Measurements on Cu (electrotechnical grade, 293 K) yield a resistivity of 1.75 μΩ cm.
By experiment, one obtains for Al (approximate, 293 K) a resistivity of 2.6 μΩ cm.
Measurements on W (150 K) yield a resistivity of 2.09 μΩ cm.
By experiment, one obtains for C (graphite, pyrolytic graphite, oriented crystallites, in the basal plane) a resistivity of 200 μΩ cm.